compound, source, unit cell
"UAl2 (Fd-3m, MgCu2 type, argon-arc melted)", experimental, a = 7.766 Å
"Nb (Im-3m, bcc, 273 K)", experimental, a = 3.3 Å